By experiment, one obtains for (MnO)0.237(ZnO)0.236(Fe2O3)0.527 (ceramic, hot-pressed) a Vickers hardness of 600 kgf/mm². Measurements on Al2O3 (ceramic, sintered) yield a Vickers hardness of 2200 kgf/mm². Measurements on Ti (polycrystal, bulk) yield a Vickers hardness of 97 kgf/mm². Measurements on BaFe2Si2O7 (P21/c, andremeyerite, natural crystal, minor Mn and Mg) yield a Vickers hardness of 440 kgf/mm². By experiment, one obtains for Zr75Cu19Al6 (amorphous, film) a Vickers hardness of 751.3 kgf/mm². Measurements on Ti27.5Al11.8Zr1.5Nb10.9N48.3 (Fm-3m, film, NaCl type, arc ion plated on high-speed steel, -200 V bias) yield a Vickers hardness of 3100 kgf/mm². By experiment, one obtains for Zn (commercial purity, annealed) a Vickers hardness of 35 kgf/mm². Measurements on Dy (P63/mmc, α, hcp, 298 K) yield a Vickers hardness of 44 kgf/mm².